Values from experiment

As measured, Pb(Mg0.24Nb0.48Ti0.28)O3 (perovskite, [011]-poled, polydomain, mm2 macroscopic symmetry, 298 K) is found to have a piezoelectric coefficient d24 of 160 pC/N.
LiGaO2 (mm2) was studied experimentally, and its piezoelectric coefficient d24 equals -5 pC/N.